Values from experiment

FeO (mean) | experimental | linear thermal expansion coefficient 12.2 10⁻⁶/K
AgInSe2 (300 K) | experimental | linear thermal expansion coefficient 1.9 10⁻⁶/K